Laboratory data

Task: give the experimental result for GaSb (F-43m, (000) minimum).
Answer: pressure slope of the gap 145 meV/GPa

Task: give the experimental result for InP (direct, conduction minimum at Gamma).
Answer: pressure slope of the gap 84 meV/GPa

Q: What pressure slope of the gap has been measured for EuSe (Fm-3m, 4f-5d transition, optical absorption)?
A: -84 meV/GPa.

Q: What pressure slope of the gap has been measured for InP (F-43m, zincblende, direct gap, n-type, linear coefficient of quadratic fit, photoluminescence, 20 K)?
A: 75 meV/GPa.